Laboratory data

## InP (n-type, with Pt)
Lab-measured results
Schottky barrier for electrons: 0.6 eV

## GaAs (n-type FET channel, I-V fit with barrier replaced by V_B/n, ideality factor 1.216, with Al, 228 K)
Lab-measured results
Schottky barrier for electrons: 0.811 eV

## Si (n-type Si, contact is silicide formed by reaction of the metal, with Y)
Lab-measured results
Schottky barrier for electrons: 0.39 eV

## Si (n-type, with Mo)
Lab-measured results
Schottky barrier for electrons: 0.57 eV

## InP (n-type; average where reported values spread, with Cr, 300 K)
Lab-measured results
Schottky barrier for electrons: 0.45 eV

## SiO2 (amorphous, film, thermally grown oxide, with Mg)
Lab-measured results
Schottky barrier for electrons: 2.4 eV

## InP ((110) face, n-type, clean UHV-cleaved surface, with Cu)
Lab-measured results
Schottky barrier for electrons: 0.49 eV

## GaAs (contact annealed at 500 C, reacted to PtGa-PtGa2/PtAs2, with Pt)
Lab-measured results
Schottky barrier for electrons: 1 eV

## Si (amorphous, film, hydrogenated a-Si:H, +0.2 V bias, back illumination, with Pd)
Lab-measured results
Schottky barrier for electrons: 1 eV

## Si (n-type, typical value, with Cu)
Lab-measured results
Schottky barrier for electrons: 0.58 eV

## GaAs (after heat treatment at 500 C, ideality factor 1.04, with Al, 298 K)
Lab-measured results
Schottky barrier for electrons: 0.79 eV

## SiC (P63mc, 4H, n-type, approximate, silicide formed by thermal reaction of Ni film, with Ni2Si)
Lab-measured results
Schottky barrier for electrons: 1.6 eV

## SiC (P63mc, (0001) face, 4H, n-type, contact annealed at 500 C, with Ti)
Lab-measured results
Schottky barrier for electrons: 1.32 eV

## Si ((100) face, n-type, with Ni)
Lab-measured results
Schottky barrier for electrons: 0.66 eV

## GaAs (n-type; average where reported values spread, with Cr, 300 K)
Lab-measured results
Schottky barrier for electrons: 0.82 eV

## SiO2 (metal Fermi level to SiO2 conduction band edge, MOS structure, with Ag)
Lab-measured results
Schottky barrier for electrons: 4.2 eV

## GaAs ((100) face, n-type, annealed at 500 C or above in As4 flux, with Sc0.32Er0.68As)
Lab-measured results
Schottky barrier for electrons: 1.03 eV

## Ge ((100) face, n-type Ge, epitaxial NiGe2, with NiGe2)
Lab-measured results
Schottky barrier for electrons: 0.37 eV

## Si ((100) face, n-type, selenium monolayer-passivated surface, with Cr)
Lab-measured results
Schottky barrier for electrons: 0.26 eV

## GaAs ((110) face, 1e+17 carriers per cm³, n-type, metal deposited as preformed clusters, Fermi level below CBM, with Co)
Lab-measured results
Schottky barrier for electrons: 0.32 eV

## GaN (film, as-grown surface, with Pt)
Lab-measured results
Schottky barrier for electrons: 0.95 eV

## SiC (P63mc, 6H, n-type, with Hf)
Lab-measured results
Schottky barrier for electrons: 0.97 eV

## Si (lightly doped n-type, with Mn)
Lab-measured results
Schottky barrier for electrons: 0.49 eV

## ZnO (film, with Pd)
Lab-measured results
Schottky barrier for electrons: 0.701 eV